As measured, Cu (273 K) is found to have a volume thermal expansion coefficient of 48.5 10⁻⁶/K.
As measured, MgO (Fm-3m, periclase, from linear fit to measured volumes, 500 K) is found to have a volume thermal expansion coefficient of 37.1 10⁻⁶/K.